CeSi1.7 | measured | magnetic order ferromagnetic
LaVO3 (C-type spin order, 4.2 K) | measured | magnetic order antiferromagnetic
La0.815Sr0.185MnO3 (Pnma, orthorhombic Pbnm, spins almost along c) | measured | magnetic order ferromagnetic
Co2ZrAl (Fm-3m, polycrystal, L21 Heusler) | measured | magnetic order ferromagnetic
Mn3Al2Ge3O12 (Ia-3d, garnet) | measured | magnetic order antiferromagnetic
SmCo2B2C (I4/mmm, LuNi2B2C type) | measured | magnetic order antiferromagnetic
GdNi2P2 | measured | magnetic order antiferromagnetic
ErCoAl (P63/mmc, MgZn2 type, 4.2 K) | measured | magnetic order ferromagnetic
Fe3O4 (magnetite, inverse spinel) | measured | magnetic order ferrimagnetic
CoCO3 (R-3c, calcite type, with weak ferromagnetism, moments in basal plane) | measured | magnetic order antiferromagnetic
Mn3(Cr(CN)6)2(H2O)12 | measured | magnetic order ferrimagnetic
NdZn2 (Imma, KHg2 type) | measured | magnetic order ferromagnetic